In the laboratory, NpF5 shows a unit cell of a = 6.536 Å, b = 6.536 Å, c = 4.456 Å. According to lab measurements, RhSn2 (tetragonal polyfluorite type) has a unit cell of a = 6.38 Å. In the laboratory, NiMnSb (film, tetragonally distorted epitaxial sputtered film on GaAs) shows a unit cell of a = 5.937 Å, c = 5.921 Å. According to lab measurements, Ni2P (P-62m, Fe2P type, annealed at 850 C, multiphase sample) has a unit cell of a = 5.868 Å. In the laboratory, ThPtIn (P-62m, Fe2P type, along a) shows a unit cell of a = 7.535 Å. According to lab measurements, GeNi2P (powder, Ni2SiP type) has a unit cell of a = 6.015 Å, b = 4.986 Å, c = 13.889 Å. In the laboratory, U(PO4)(OH)(H2O)0.4 (lermontovite) shows a unit cell of a = 9.74 Å, b = 19 Å, c = 10.1 Å. According to lab measurements, Mg2SiO4 (forsterite) has a unit cell of a = 6 Å, b = 4.78 Å, c = 10.28 Å. According to lab measurements, NbC0.91 (Fm-3m, B1 (NaCl type)) has a unit cell of a = 4.466 Å. According to lab measurements, Sb2NiO4 (tetragonal) has a unit cell of a = 8.367 Å, c = 5.922 Å. In the laboratory, Na2MnGaF7 (P3121, trigonal weberite type, 298 K) shows a unit cell of a = 7.401 Å, c = 18.091 Å. According to lab measurements, BaNa3CaFe14Al(PO4)12(OH)2 (sigismundite) has a unit cell of a = 16.406 Å, b = 9.945 Å, c = 24.47 Å.